Measured properties

RhGe by measurement -> melting point 1300 °C
Mo2Re3 (σ, incongruent, peritectic) by measurement -> melting point 2570 °C
BaAl2Si2O8 (celsian) by measurement -> melting point 1715 °C
Ag2GeTe3 by measurement -> melting point 330 °C
Ta (bcc) by measurement -> melting point 3015 °C
TlBr by measurement -> melting point 458 °C
Fe2TiO4 by measurement -> melting point 1390 °C
CaSiO3 (α) by measurement -> melting point 1548 °C
Ag2Ga2SiSe6 (incongruent) by measurement -> melting point 769 °C
LiNbO3 (ferroelectric, trigonal) by measurement -> melting point 1260 °C
WSi2 by measurement -> melting point 2164 °C
MoAl4 (incongruent) by measurement -> melting point 1130 °C